Researchers measured Eu2O3 (cubic cell) and found that its unit cell is a = 10.868 Å.
When BaO (Fm-3m, rock-salt (B1)) is measured, the unit cell is a = 5.534 Å.
When IrP2 (arsenopyrite, 298 K) is measured, the unit cell is c = 5.851 Å.
Researchers measured Li (Im-3m, bcc, 80 K) and found that its unit cell is a = 3.47 Å.
Researchers measured Zr4Os2C (Fd-3m, eta (filled Ti2Ni type)) and found that its unit cell is a = 12.41 Å.
When YbPdIn (P-62m, Fe2P type) is measured, the unit cell is a = 7.574 Å, c = 3.932 Å.
Researchers measured PrBa2Cu2.85Ga0.15O7 (ceramic, oxygen content 7-δ) and found that its unit cell is a = 3.911 Å, b = 3.916 Å, c = 11.703 Å.
When CsOH (orthorhombic) is measured, the unit cell is a = 4.353 Å, b = 12.02 Å, c = 4.52 Å.
When Ca3SiO5 (monoclinic, stabilised by dissolved Al2O3 and MgO) is measured, the unit cell is a = 33.08 Å, b = 7.07 Å, c = 18.56 Å.
When SiC (α, wurtzite type) is measured, the unit cell is a = 3.081 Å, c = 5.039 Å.
Researchers measured K2AlF5 (K2AlF5-3, orthorhombic Pbcn, 293 K) and found that its unit cell is a = 7.184 Å, b = 12.645 Å, c = 19.712 Å.
When LaTe2 (P4/nmm, Fe2As structure) is measured, the unit cell is a = 4.53 Å, c = 9.12 Å.